Measured properties

Experiments find that Lu (enthalpy of sublimation at 298 K, 298 K) has a cohesive energy of 102.2 kcal/mol.
Experiments find that Ga (heat of atomization) has a cohesive energy of 65.4 kcal/mol.
Experiment gives Zn (enthalpy of formation of gaseous atoms, 298 K) a cohesive energy of 31.2 kcal/mol.
Experiment gives ZnTe (atomization energy per formula unit) a cohesive energy of 104.6 kcal/mol.
Experiments find that Au (sublimation enthalpy) has a cohesive energy of 88 kcal/mol.
Experiment gives Li (enthalpy of atomisation at 298.15 K, 298.15 K) a cohesive energy of 38.439 kcal/mol.
Experiments find that NaH (atomization energy per formula unit) has a cohesive energy of 91.7 kcal/mol.
Experiment gives Cd (sublimation enthalpy at 25 C to monatomic gas, 298 K) a cohesive energy of 26.75 kcal/mol.
Experiments find that Y (298 K) has a cohesive energy of 103 kcal/mol.
Experiments find that Cr (heat of sublimation at 25 C, 298 K) has a cohesive energy of 95 kcal/mol.
Experiments find that TlCl3 (298 K) has a cohesive energy of 209 kcal/mol.
Experiments find that InN (P63mc, wurtzite) has a cohesive energy of 175 kcal/mol.